Laboratory data

As measured, NbBr5 (powder, orthorhombic, X-ray density from lattice parameters) is found to have a density of 4.44 g/cm³.
CuMn6SiO12 (I41/acd, abswurmbachite) was studied experimentally, and its density equals 4.96 g/cm³.
As measured, NaCaB5O9(H2O)8 is found to have a density of 2 g/cm³.
As measured, Cu5FeS4 (P-421c, bornite, tetragonal (below 228 °C)) is found to have a density of 5.08 g/cm³.
As measured, P (I-43m, yellow, cubic, 298 K) is found to have a density of 1.8 g/cm³.
As measured, TaC (cubic, theoretical) is found to have a density of 14.4 g/cm³.
As measured, Pu5Ir3 (I4/mcm, W5Si3 type, approximately stoichiometric) is found to have a density of 16.64 g/cm³.
RbAl(SO4)2(H2O)12 (cubic, 273 K) was studied experimentally, and its density equals 1.867 g/cm³.